[experimental] Y (hcp, 298 K): density = 4.5 g/cm³
[experimental] Pb5Bi12Se23 (calculated from X-ray cell): density = 7.8 g/cm³
[experimental] Al6Si2O13 (mullite, given as specific gravity): density = 3.2 g/cm³
[experimental] W2B5 (P63/mmc, D8h, hexagonal, calculated from the unit cell): density = 13 g/cm³
[experimental] Fe(OH)3 (bernalite, printed as specific gravity): density = 3.3 g/cm³
[experimental] La (Im-3m, γ, body-centered cubic, high-temperature phase, stable above 1150 K): density = 6 g/cm³
[experimental] Ag (annealed, 286 K): density = 10 g/cm³
[experimental] RbH (Fm-3m, rock salt, X-ray density): density = 2.6 g/cm³